SNBr0.25 (brominated (SN)x, annealed at 85 C, second crystal) by measurement -> monoclinic angle β 110 °
Cu8Bi12S22 (hodrushite, A2/m setting) by measurement -> monoclinic angle β 92 °
Cu0.5Ag2.3Pb0.4Bi6.8S12 (benjaminite) by measurement -> monoclinic angle β 103 °
Na3MnCO3PO4 (sidorenkite) by measurement -> monoclinic angle β 90 °
As2S3 (orpiment) by measurement -> monoclinic angle β 110 °
Sr14Si61Al13O7N99 (s ≈ 7, Eu2+-doped) by measurement -> monoclinic angle β 90 °
Pb2As2S5 (dufrénoysite) by measurement -> monoclinic angle β 90 °
Al2PO4(OH)3 (augelite) by measurement -> monoclinic angle β 112 °
RbCrCl3 (γ, monoclinic, 100 K) by measurement -> monoclinic angle β 94 °
K0.3MoO3 by measurement -> monoclinic angle β 95 °
LaVO4 by measurement -> monoclinic angle β 105 °
KNdP4O12 (monoclinic) by measurement -> monoclinic angle β 92 °
Pr2O2SO4 (powder) by measurement -> monoclinic angle β 107 °
LuCl3 (AlCl3 type, 298 K) by measurement -> monoclinic angle β 110 °
BiFe2(SiO4)2(OH) (bismutoferrite) by measurement -> monoclinic angle β 101 °
Na4Sn3S8 (monoclinic) by measurement -> monoclinic angle β 95 °